Reported measurements

Q: What unit cell has been measured for PbS?
A: a = 5.93 Å.

Task: give the experimental result for K2PtBr6 (Fm-3m, K2PtCl6 type).
Answer: unit cell a = 10.35 Å

Q: What unit cell has been measured for La2CuO4 (orthorhombic distorted K2NiF4 type)?
A: a = 5.36 Å.

Task: give the experimental result for NaTlO2 (R-3m, α-NaFeO2 type).
Answer: unit cell a = 3.35 Å, c = 16.52 Å

Q: What unit cell has been measured for Cu2GeSe3 (orthorhombic)?
A: a = 11.86 Å, b = 3.95 Å, c = 5.49 Å.

Task: give the experimental result for TiC (face-centered cubic).
Answer: unit cell a = 4.33 Å

Q: What unit cell has been measured for RbH (Fm-3m, NaCl type (B1))?
A: a = 6.04 Å.

Task: give the experimental result for Cr0.3Mn0.7I2 (R-3m, γ, CdCl2 type, hexagonal axes).
Answer: unit cell a = 4.14 Å, c = 20.5 Å

Q: What unit cell has been measured for Cu0.5Pd0.5 (cF4, high-temperature modification)?
A: a = 3.77 Å.

Q: What unit cell has been measured for Na2Ge2Se5 (orthorhombic, first modification)?
A: b = 6.17 Å.

Q: What unit cell has been measured for S (β, monoclinic, 376 K)?
A: a = 10.92 Å, b = 10.98 Å, c = 11.04 Å.

Q: What unit cell has been measured for La1.5Mg0.5Ni7 (P63/mmc, Ce2Ni7 type)?
A: a = 5.04 Å, c = 24.21 Å.

Q: What unit cell has been measured for Mg2SnO4 (Fd-3m, spinel, slowly cooled)?
A: a = 8.64 Å.

Task: give the experimental result for BaWO4 (I41/a, powder, scheelite, 623 K).
Answer: unit cell a = 5.62 Å, c = 12.81 Å

Q: What unit cell has been measured for LiH (Fm-3m, rock-salt, deuteride, 7LiD isotopic composition, 299 K)?
A: a = 4.07 Å.

Task: give the experimental result for Ti3SiC2 (hexagonal).
Answer: unit cell a = 3.06 Å

Task: give the experimental result for RbLaNb2O7.
Answer: unit cell a = 3.9 Å, c = 11.03 Å

Task: give the experimental result for CaTiO3 (perovskite, Pcmn setting, 298 K).
Answer: unit cell a = 5.37 Å, b = 7.64 Å, c = 5.44 Å

Q: What unit cell has been measured for Sn2S6(N2H5)4 (orthorhombic)?
A: a = 8.52 Å, b = 13.7 Å, c = 14.41 Å.

Q: What unit cell has been measured for Sr2NdSbO6 (tetragonal)?
A: a = 8.37 Å, c = 8.32 Å.

Task: give the experimental result for Na3V(PO3)3N (P213, cubic, 298 K).
Answer: unit cell a = 9.45 Å

Task: give the experimental result for YB12 (Fm-3m, UB12 type).
Answer: unit cell a = 7.5 Å

Q: What unit cell has been measured for BiFeO3 (film, rhombohedral perovskite, sol-gel film annealed at 550 C)?
A: a = 5.59 Å.

Task: give the experimental result for ReS1.6Se0.4 (triclinic cell).
Answer: unit cell a = 6.52 Å, b = 6.43 Å, c = 6.49 Å